Laboratory data

[measured] In2Bi (77 K): hole mobility = 600 cm²/(V s)
[measured] AlAs0.08Sb0.92 (film, 9.8e+16 carriers per cm³, p-type, Be-doped, MBE, Hall, 77 K): hole mobility = 380 cm²/(V s)
[measured] GaAs (cubic, -43m, undoped, 300 K): hole mobility = 400 cm²/(V s)
[measured] GaAs (lightly doped, typical value, 300 K): hole mobility = 450 cm²/(V s)
[measured] SiC (β): hole mobility = 50 cm²/(V s)
[measured] CuGaSe2 (I-42d, p-type, 0.1 ohm cm, 300 K): hole mobility = 15 cm²/(V s)
[measured] Mg0.10Zn0.90O (film, 2.4e+17 carriers per cm³, wurtzite, p-type, MOCVD film on sapphire): hole mobility = 1.11 cm²/(V s)
[measured] ZnO (film, 2.4e+15 carriers per cm³, p-type, Au-doped, on quartz): hole mobility = 0.16 cm²/(V s)
[measured] Cu2S (hexagonal, 673 K): hole mobility = 0.9 cm²/(V s)
[measured] CdSe (film, N-doped epitaxial films, 300 K): hole mobility = 40 cm²/(V s)
[measured] Si (low-field, impurity density 1e14 cm-3, drift, 11 K): hole mobility = 110000 cm²/(V s)
[measured] Si (conductivity below 0.03 S/cm at 300 K, Hall, 300 K): hole mobility = 350 cm²/(V s)
[measured] InAs (guide value, pure material, 300 K): hole mobility = 460 cm²/(V s)
[measured] InP (low-field): hole mobility = 150 cm²/(V s)
[measured] Hg0.7Cd0.3Te (film, 2e+15 carriers per cm³, p-type, P-doped, 200 C Hg-saturated anneal, Hall, 77 K): hole mobility = 328 cm²/(V s)
[measured] Sb2Te3 (in the basal plane, 300 K): hole mobility = 270 cm²/(V s)
[measured] GaAs (film, 3.4e+16 carriers per cm³, p-type, unintentionally doped, (111) epitaxial on Czochralski spinel, Hall): hole mobility = 320 cm²/(V s)
[measured] SiC (P63mc, 6H, peak value, 150 K): hole mobility = 240 cm²/(V s)
[measured] Mg2Sn (lightly doped, 300 K): hole mobility = 150 cm²/(V s)
[measured] PbTe (9.2e+17 carriers per cm³, p-type, carrier density from 77 K Hall coefficient, Hall, 77 K): hole mobility = 22800 cm²/(V s)
[measured] C (Fd-3m, diamond, 300 K): hole mobility = 1550 cm²/(V s)
[measured] La0.5Sr0.5CrO3 (film, perovskite, Hall): hole mobility = 0.04 cm²/(V s)
[measured] GaN (293 K): hole mobility = 13 cm²/(V s)
[measured] CuCrO2 (film, Mg-doped, p-type, solution-deposited at 600 C): hole mobility = 0.7 cm²/(V s)
[measured] C (Fd-3m, film, 2e+14 carriers per cm³, diamond, B-doped 4e18 cm-3, deuterated at 550 C, epilayer with structural defects): hole mobility = 760 cm²/(V s)
[measured] Se (metallic): hole mobility = 5 cm²/(V s)
[measured] SrCu2O2 (6.1e+17 carriers per cm³, tetragonal, K-doped, p-type, 300 K): hole mobility = 0.46 cm²/(V s)
[measured] CsPbBr3: hole mobility = 52 cm²/(V s)
[measured] GaN (film, 3e+18 carriers per cm³, Mg-doped p-type, electron-beam irradiated): hole mobility = 9 cm²/(V s)
[measured] Sb2Te3 (R-3m, film, 1.1e+19 carriers per cm³, (00l) oriented film, Hall, 298 K): hole mobility = 457 cm²/(V s)
[measured] ZnSnP2 (I-42d, chalcopyrite): hole mobility = 55 cm²/(V s)
[measured] GaAs (minority carriers, n-type, low doping): hole mobility = 400 cm²/(V s)